## K2SO4 (I)
Measured results
melting point: 1340 K

## CuCs4(PO3)6 (congruent)
Measured results
melting point: 839 K